Experimental results

| composition | band gap [eV], experimental |
|---|---|
| CdTe (film, approximate, p-doped polycrystalline layer) | 1.4 |
| SnSe (α, orthorhombic) | 0.9 |
| CdSe (hexagonal, 298 K) | 1.7 |
| Ga0.5In0.5P (film, p-type layer lattice-matched to GaAs, gap raised by growth rate or temperature (ordering-dependent)) | 1.9 |
| AgInS2 (orthorhombic, bulk value) | 2.0 |
| CdTe (direct, 300 K) | 1.6 |
| GaAs (F-43m, zincblende, 300 K) | 1.4 |
| In0.5Al0.5P (zincblende) | 2.4 |